Reported measurements

In the laboratory, GaAs (polycrystal, direct, n = 5e16 to 2.5e18 cm-3, photoconductivity, 210 K) shows a band gap of 1.4 eV.

In the laboratory, AgGaSe2 (chalcopyrite) shows a band gap of 1.6 eV.

In the laboratory, V2O5 (orthorhombic, semiconducting state, below transition temperature) shows a band gap of 2.2 eV.

In the laboratory, Ga0.5In0.5P (direct, random alloy (disordered Ga/In), 298 K) shows a band gap of 1.9 eV.

In the laboratory, ZnS (direct) shows a band gap of 3.7 eV.

According to lab measurements, NiO (charge-transfer gap) has a band gap of 4.0 eV.

In the laboratory, PbTe (thermal band gap, 300 K) shows a band gap of 0.3 eV.

According to lab measurements, SiC (indirect) has a band gap of 3.0 eV.

According to lab measurements, Si (intrinsic, 300 K) has a band gap of 1.1 eV.

In the laboratory, Cu2S (γ, indirect, converted from CdS, transmission and reflection, 80 K) shows a band gap of 1.3 eV.

According to lab measurements, Ga0.04In0.96As (direct, n = 1e17 to 4e17 cm-3, optical absorption and luminescence, 77 K) has a band gap of 0.4 eV.

According to lab measurements, SnO2 (direct, symmetry-forbidden, optical) has a band gap of 3.6 eV.

In the laboratory, InP (F-43m, zincblende, low temperature) shows a band gap of 1.4 eV.

In the laboratory, Sb2Te3 (R-3m, tetradymite type, approximate) shows a band gap of 0.2 eV.

According to lab measurements, CuInSe2 (chalcopyrite) has a band gap of 1.0 eV.

According to lab measurements, CrSi2 (indirect, optical absorption) has a band gap of 0.3 eV.

According to lab measurements, Fe2O3 (R-3c, α (haematite), mostly optical) has a band gap of 1.9 eV.

According to lab measurements, CuInSe2 (chalcopyrite, direct, approximate) has a band gap of 1.0 eV.

According to lab measurements, Hg4InAs2.5Br3.5 (hexagonal) has a band gap of 1.7 eV.

In the laboratory, FeP2 (Pnnm, C18) shows a band gap of 0.4 eV.

In the laboratory, InP (298 K) shows a band gap of 1.3 eV.

In the laboratory, GaP (F-43m, zincblende, 298 K) shows a band gap of 2.2 eV.

In the laboratory, Cu(AlS2)(GeS2)4 (monoclinic) shows a band gap of 2.1 eV.

In the laboratory, ZnS (F-43m, sphalerite, approximate value) shows a band gap of 3.6 eV.